By experiment, one obtains for BaBr2 (printed as specific gravity) a density of 4.78 g/cm³. By experiment, one obtains for GeTe a density of 6.14 g/cm³.